Laboratory data

- SrSO4 (celestite): shear modulus (measured) 21 GPa
- BaSO4 (Pnma, barite): shear modulus (measured) 24 GPa
- MgO (periclase, Voigt-Reuss-Hill average, 298 K): shear modulus (measured) 130 GPa
- TlCl (Pm-3m, CsCl type, Hill average from single-crystal constants, 298 K): shear modulus (measured) 9.4 GPa
- CdTe (F-43m, zincblende, isotropic polycrystal average): shear modulus (measured) 15 GPa
- Al2O3 (R-3c, corundum): shear modulus (measured) 161 GPa
- Cu (polycrystal, random orientation): shear modulus (measured) 43 GPa
- InAs (F-43m, zincblende, equals (C11-C12)/2): shear modulus (measured) 19 GPa
- Mg2SiO4 (Imma, wadsleyite (β), aggregate average from single-crystal moduli): shear modulus (measured) 114 GPa
- Fe0.995Mo0.005 (minor C, Si, Mn, 0.27% Ni impurities, 298 K): shear modulus (measured) 84 GPa
- Sr (Fm-3m, fcc): shear modulus (measured) 6.1 GPa
- Ti (298 K): shear modulus (measured) 41 GPa
- Pu (monoclinic): shear modulus (measured) 44 GPa
- GeO2 (amorphous, vitreous, 298 K): shear modulus (measured) 18 GPa
- Mg2SiO4 (β-phase, Voigt-Reuss-Hill average, 298 K): shear modulus (measured) 114 GPa
- Pd (Fm-3m, fcc): shear modulus (measured) 40 GPa
- NaI (Fm-3m, rock salt, Hill average of single-crystal constants, 300 K): shear modulus (measured) 9.1 GPa
- B4C: shear modulus (measured) 200 GPa
- Nd: shear modulus (measured) 16 GPa
- Au (isotropic average from single-crystal constants, 298 K): shear modulus (measured) 28 GPa
- Si (Fd-3m, diamond, along [100]): shear modulus (measured) 79 GPa
- CaAl2Si2O8 (anorthite, isotropic aggregate, 298 K): shear modulus (measured) 40 GPa
- Au (Fm-3m, fcc): shear modulus (measured) 28 GPa
- Mg2SiO4 (γ-spinel): shear modulus (measured) 119 GPa
- Mg (P63/mmc, hcp): shear modulus (measured) 17 GPa
- Fe (soft iron, 293 K): shear modulus (measured) 82 GPa
- Co: shear modulus (measured) 76 GPa
- Pt (Fm-3m, fcc): shear modulus (measured) 64 GPa
- Ge: shear modulus (measured) 53 GPa
- Th: shear modulus (measured) 28 GPa
- Cd (P63/mmc, hcp, approximate, 300 K): shear modulus (measured) 25 GPa
- Cu0.7Zn0.3 (polycrystal, brass, nominal 30% Zn, 293 K): shear modulus (measured) 37 GPa